Values from experiment

[experimental] La0.80Sr0.20CoO3 (tracer D*, 1 atm O2, for O, 973 K): diffusion coefficient = 1.04e-10 cm²/s
[experimental] La2Cu0.5Ni0.5O4 (K2NiF4 type, tracer self-diffusion, oxygen-hyperstoichiometric (O4+delta), for O, 973 K): diffusion coefficient = 7.5e-08 cm²/s
[experimental] Ba2Co9O14 (ceramic, tracer D*, tentative, fitted far from surface only, for O, 973 K): diffusion coefficient = 5e-12 cm²/s
[experimental] Fe (Fm-3m, austenite, chemical diffusion at 0.5 wt% C, for C, 1273 K): diffusion coefficient = 3e-07 cm²/s
[experimental] Ti (limiting interdiffusion coefficient at infinite dilution, for Nb, 1873 K): diffusion coefficient = 1.4e-07 cm²/s
[experimental] Fe (for Ni, 1473 K): diffusion coefficient = 1e-10 cm²/s
[experimental] Ti0.8547Mo0.0480Zr0.0973 (Im-3m, bcc, ternary interdiffusion, main coefficient ZrZr, Ti as solvent, for Zr, 1373 K): diffusion coefficient = 3.82e-09 cm²/s
[experimental] Pb (film, volume diffusion, from diffusional creep analysis of 0.2 um film, for Pb, 350 K): diffusion coefficient = 1.5e-16 cm²/s
[experimental] UN (self-diffusion of U-233, in 200 Torr N2, read from plot, for U, 1873 K): diffusion coefficient = 1e-13 cm²/s
[experimental] Fe (α, for B, 1073 K): diffusion coefficient = 2.3e-07 cm²/s
[experimental] Fe (γ, dilute solid solution, for W, 1373 K): diffusion coefficient = 3.9e-12 cm²/s
[experimental] LiNbO3 (for Ti, along c, 1273 K): diffusion coefficient = 9.4e-13 cm²/s
[experimental] Ge (for Sb, 803 K): diffusion coefficient = 1e-14 cm²/s
[experimental] Si (for Bi, 1473 K): diffusion coefficient = 2e-13 cm²/s
[experimental] Co0.355Ni0.354Fe0.291 (ternary interdiffusion, main coefficient, Fe as solvent, for Co, 1588 K): diffusion coefficient = 6.5e-10 cm²/s
[experimental] Ti0.9219Zr0.0781 (bcc, impurity diffusion, for Mo, 1373 K): diffusion coefficient = 1.96e-09 cm²/s
[experimental] Ti (Im-3m, β (bcc), for Mo, 1273 K): diffusion coefficient = 3e-10 cm²/s
[experimental] Mn0.197Ni0.803 (intrinsic (partial) coefficient, for Ni, 1173 K): diffusion coefficient = 1.4e-11 cm²/s
[experimental] Cu (for Fe, 1193 K): diffusion coefficient = 4.63e-10 cm²/s
[experimental] Fe (austenite, 6 at% C, for C, 1273 K): diffusion coefficient = 1e-06 cm²/s
[experimental] SiO2 (amorphous, for He, 1273 K): diffusion coefficient = 5.5e-05 cm²/s
[experimental] Ge (for As, 1073 K): diffusion coefficient = 1e-11 cm²/s
[experimental] KBr (excess potassium as colour centres, for K, 923 K): diffusion coefficient = 0.00052 cm²/s
[experimental] Au (chemical diffusion, initial 18.3 at% Fe, for Fe, 1276 K): diffusion coefficient = 7.5e-09 cm²/s
[experimental] Si (for In, 1373 K): diffusion coefficient = 8e-14 cm²/s
[experimental] Ti (polycrystal, α, for Mn, 1124 K): diffusion coefficient = 1.42e-09 cm²/s
[experimental] Si (interstitial Fe0 component only, depth profile, for Fe, 703 K): diffusion coefficient = 5.6e-09 cm²/s
[experimental] Cr2O3 (polycrystal, lattice diffusion, pO2 = 10^4 Pa, for Cr, 1173 K): diffusion coefficient = 2.1e-17 cm²/s
[experimental] Pb (for Au, 373 K): diffusion coefficient = 5e-09 cm²/s
[experimental] La0.7Ca0.35CrO3 (ceramic, tracer, bulk lattice component, for O, 1173 K): diffusion coefficient = 5e-13 cm²/s
[experimental] Si (for Ti, 1273 K): diffusion coefficient = 1.19e-09 cm²/s
[experimental] Ti (β, extrapolated to zero solute concentration, for Mo, 1523 K): diffusion coefficient = 4.24e-09 cm²/s